Experimental results

When Be3Al2Si6O18 (P6/mcc, at 589 nm, beryl (emerald), along c) is measured, the refractive index is 1.577.
When LaF3 (at 253.65 nm, hexagonal, in the basal plane) is measured, the refractive index is 1.6559.
When CaTiO3 (at 589 nm, orthorhombic perovskite, greatest principal value) is measured, the refractive index is 2.34.
When RbBr (at 300 nm) is measured, the refractive index is 1.639.